[measured] Cu (polycrystal, fcc): transverse speed of sound = 2310 m/s
[measured] U (293 K): transverse speed of sound = 1940 m/s
[measured] Ti2AlC (211 MAX phase): transverse speed of sound = 5400 m/s
[measured] Au (isotropic, derived from tabulated elastic moduli): transverse speed of sound = 1200 m/s
[measured] Au: transverse speed of sound = 1190 m/s
[measured] TmFeO3 (from domain-wall velocity plateau): transverse speed of sound = 3450 m/s
[measured] Pt (Fm-3m, fcc): transverse speed of sound = 1690 m/s
[measured] Ba0.4Na0.2NbO3 (orthorhombic mm2, thickness shear, piezoelectrically stiffened, along b): transverse speed of sound = 3660 m/s
[measured] AlAs (along [001], 4 K): transverse speed of sound = 3960 m/s
[measured] LiNbO3 (R3c, congruent composition, polarised along X, along Y): transverse speed of sound = 3961.5 m/s
[measured] BaTiO3 (ceramic, poled ceramic, constant D, 298 K): transverse speed of sound = 3160 m/s
[measured] AlN (P63mc, film, wurtzite): transverse speed of sound = 6000 m/s
[measured] (BiS)1.2(TiS2)2 (polycrystal, textured, faster mode, governed by intralayer bonding, in the basal plane): transverse speed of sound = 1688 m/s
[measured] Ti: transverse speed of sound = 2960 m/s
[measured] TiO2 (P42/mnm, rutile, polarised [001], from elastic constants and density, along [100]): transverse speed of sound = 5424 m/s
[measured] (SnS)1.2(TiS2)2 (polycrystal, VT2 mode, governed by intralayer bonding, textured polycrystal, in the basal plane): transverse speed of sound = 2352 m/s